Measured properties

According to lab measurements, MgO (ceramic, dense-sintered, 293 K) has a thermal conductivity of 42 W/(m K).

In the laboratory, Pd (298 K) shows a thermal conductivity of 75 W/(m K).

According to lab measurements, C (graphite, in the basal plane) has a thermal conductivity of 398 W/(m K).

According to lab measurements, Bi2Te2.79Se0.21 (polycrystal, n-type, total, approximate value, hot deformed, 357 K) has a thermal conductivity of 1.1 W/(m K).

In the laboratory, Cu0.169Ni0.831 (373 K) shows a thermal conductivity of 26 W/(m K).

In the laboratory, HfN (typical recommended value, 1273 K) shows a thermal conductivity of 16 W/(m K).

In the laboratory, Au (293 to 373 K) shows a thermal conductivity of 296 W/(m K).

According to lab measurements, CdSb (p-type, along [001], 300 K) has a thermal conductivity of 1.9 W/(m K).

According to lab measurements, Fe (298 K) has a thermal conductivity of 74 W/(m K).

In the laboratory, SiO2 (amorphous, film, PECVD film, in-plane, 300 K) shows a thermal conductivity of 0.76 W/(m K).

In the laboratory, Si3N4 (ceramic, β, perpendicular to hot-pressing direction, hot-pressed 1800 °C, 3.5 wt% Y2O3 additive, 298 K) shows a thermal conductivity of 93 W/(m K).

In the laboratory, Mo (1273 K) shows a thermal conductivity of 105 W/(m K).

In the laboratory, CaO (8.75% porosity, 1273 K) shows a thermal conductivity of 7.1 W/(m K).

In the laboratory, Cu1.6Bi4.8S8 (lattice part, n-type, 296 K) shows a thermal conductivity of 0.71 W/(m K).

According to lab measurements, Ca3Al2(SiO4)3 (polycrystal, grossularite, natural aggregate, density 3.49 g/cm3, 293 K) has a thermal conductivity of 5.3 W/(m K).

According to lab measurements, Rh (total, at twice the Debye temperature) has a thermal conductivity of 128 W/(m K).

According to lab measurements, Pb (573 K) has a thermal conductivity of 31 W/(m K).

According to lab measurements, Si (300 K) has a thermal conductivity of 140 W/(m K).

According to lab measurements, Al2O3 (amorphous, film, thin film on silicon, one of two values reported) has a thermal conductivity of 2.4 W/(m K).

According to lab measurements, Al2O3 (R-3c, corundum (α), along 60 deg to c, 273 K) has a thermal conductivity of 46 W/(m K).

According to lab measurements, Gd2Zr2O7 has a thermal conductivity of 1.3 W/(m K).

In the laboratory, Si3N4 (ceramic, β, hot-pressed without additives, porosity below 2%, 500 K) shows a thermal conductivity of 26 W/(m K).

In the laboratory, H2O (ice, 227.65 K) shows a thermal conductivity of 2.7 W/(m K).

In the laboratory, SrCl2 (ceramic, 99% dense, hot pressed with 3 vol% TiO2, corrected for radiation and TiO2, 299.01 K) shows a thermal conductivity of 2.2 W/(m K).